Values from experiment

Q: What unit cell has been measured for (UO2)Si7O15 (uranosilite)?
A: a = 11.6 Å, b = 14.68 Å, c = 12.83 Å.

Q: What unit cell has been measured for ZnIn2S4 (layered hexagonal)?
A: a = 3.85 Å.

Task: give the experimental result for Ni2P (P-62m, Fe2P type, annealed at 850 C, multiphase sample).
Answer: unit cell a = 5.87 Å

Task: give the experimental result for Rb2MoBr6 (cubic).
Answer: unit cell a = 10.5 Å

Task: give the experimental result for Ca10(PO4)6F2 (apatite).
Answer: unit cell a = 9.37 Å, c = 6.88 Å

Task: give the experimental result for Mg6Si4O10(OH)8 (P63cm, antigorite).
Answer: unit cell c = 14.53 Å

Q: What unit cell has been measured for FeSi2 (β)?
A: a = 9.86 Å, b = 7.78 Å, c = 7.88 Å.

Task: give the experimental result for Na4V2(PO4)3 (R-3c, NASICON, rhombohedral).
Answer: unit cell a = 8.94 Å, c = 21.36 Å

Q: What unit cell has been measured for Ba(Sc0.5Sb0.5)O3 (perovskite, (NH4)3FeF6 structure)?
A: a = 8.2 Å.

Q: What unit cell has been measured for SrBi3Ti2NbO12 (I4/mmm)?
A: a = 3.85 Å, c = 33.21 Å.

Task: give the experimental result for Pb(OH)Cl (laurionite, Pcmn setting).
Answer: unit cell a = 9.7 Å, b = 4.02 Å, c = 7.11 Å

Q: What unit cell has been measured for Hf (P63/mmc, hcp, 293 K)?
A: a = 3.2 Å, c = 5.06 Å.

Task: give the experimental result for Cu2HgI4 (α, B3 type).
Answer: unit cell a = 6.12 Å

Q: What unit cell has been measured for AuBe5 (F-43m, face-centred cubic)?
A: a = 6.68 Å.

Q: What unit cell has been measured for KH2PO4 (tetragonal, paraelectric phase)?
A: a = 7.45 Å.

Task: give the experimental result for CoCO3 (R-3c, G0_1 type).
Answer: unit cell a = 4.66 Å, c = 15.08 Å

Task: give the experimental result for ZnGa2Se4 (tetragonal).
Answer: unit cell a = 5.51 Å

Q: What unit cell has been measured for CuGd3GeS7 (hexagonal)?
A: c = 5.76 Å.

Q: What unit cell has been measured for Mn (β, average of two determinations, smaller 20-atom cubic cell, 298 K)?
A: a = 6.32 Å.

Task: give the experimental result for SrTiO3.
Answer: unit cell a = 3.91 Å

Task: give the experimental result for BaCO3 (oP20).
Answer: unit cell a = 5.31 Å

Task: give the experimental result for Na2ZrSi4O11 (vlasovite, monoclinic, above 29 C).
Answer: unit cell a = 10.98 Å, b = 10 Å, c = 8.52 Å

Task: give the experimental result for Ho2Ni15B9 (298 K).
Answer: unit cell a = 16 Å, b = 11.66 Å, c = 11.32 Å

Task: give the experimental result for ReSi2 (I4/mmm, C11, CaC2 type).
Answer: unit cell a = 3.12 Å, c = 7.65 Å

Q: What unit cell has been measured for Pd (Fm-3m, fcc)?
A: a = 3.89 Å.

Q: What unit cell has been measured for Tb2Fe17N2.3 (R-3m, Th2Zn17 type)?
A: a = 8.66 Å, c = 12.66 Å.

Q: What unit cell has been measured for CdCu2 (P63/mmc, MgZn2 type (C14))?
A: a = 4.96 Å, c = 7.99 Å.

Task: give the experimental result for NbS3 (high-pressure form).
Answer: unit cell a = 9.68 Å, b = 3.37 Å, c = 14.83 Å

Q: What unit cell has been measured for TmNi2B2C (I4/mmm, 298 K)?
A: a = 3.49 Å, c = 10.61 Å.

Task: give the experimental result for GaTh (AgSr type).
Answer: unit cell a = 16.34 Å, b = 4.14 Å, c = 6.05 Å

Q: What unit cell has been measured for Au2NiZn (Pm-3m, powder, AuCu3 type, quenched from 380 C, low-temperature phase)?
A: a = 3.88 Å.

Q: What unit cell has been measured for YCr3S6 (orthorhombic)?
A: c = 10.52 Å.